Experimental results

Researchers measured Li2SiO3 (orthorhombic) and found that its standard entropy is 76 J/(mol K).
When PbBr2 (298 K) is measured, the standard entropy is 162 J/(mol K).